Reported measurements

In the laboratory, SiO2 (amorphous, 298 to 773 K) shows a linear thermal expansion coefficient of 0.527 10⁻⁶/K. According to lab measurements, In (along c, 100 K) has a linear thermal expansion coefficient of 18 10⁻⁶/K. In the laboratory, Ni (100 K) shows a linear thermal expansion coefficient of 6.61 10⁻⁶/K. In the laboratory, Be3Al2Si6O18 (beryl (emerald), in the basal plane, 313 K) shows a linear thermal expansion coefficient of 1.37 10⁻⁶/K. According to lab measurements, Au (83 to 273 K) has a linear thermal expansion coefficient of 13.053 10⁻⁶/K. According to lab measurements, Li2Si2O5 (polycrystal, 293 to 873 K) has a linear thermal expansion coefficient of 11 10⁻⁶/K. According to lab measurements, BaNdCo2O6 (double perovskite, oxygen-deficient (O6-delta), wide-range average, may include chemical expansion, 298 to 1373 K) has a linear thermal expansion coefficient of 23 10⁻⁶/K. In the laboratory, CdSe (in the basal plane, 77 to 298 K) shows a linear thermal expansion coefficient of 4.4 10⁻⁶/K. In the laboratory, Ni72Al24Cr4 (293 to 1273 K) shows a linear thermal expansion coefficient of 16.3 10⁻⁶/K. According to lab measurements, KBr (from volume expansion, one third of beta) has a linear thermal expansion coefficient of 40 10⁻⁶/K. In the laboratory, Sn (linear, one third of volume coefficient, 500 K) shows a linear thermal expansion coefficient of 27.5 10⁻⁶/K. According to lab measurements, Te (hexagonal, in the basal plane) has a linear thermal expansion coefficient of 27.51 10⁻⁶/K.